Experimental results

Ca3Al2(SiO4)3 (grossularite garnet, given as specific gravity) by measurement -> density 3.61 g/cm³
(NH4)2PoCl6 (face-centered cubic) by measurement -> density 2.76 g/cm³
YCrO3 (perovskite, from unit-cell volume) by measurement -> density 5.746 g/cm³
Pu (theoretical density, Pu-238, 773 K) by measurement -> density 16.5 g/cm³
Na3SbS4(H2O)9 (cubic) by measurement -> density 1.806 g/cm³
SeOBr2 by measurement -> density 3.5 g/cm³
Sb2AsS2 (C2/m, paakkonenite) by measurement -> density 5.21 g/cm³
CdS (P63mc, wurtzite) by measurement -> density 4.83 g/cm³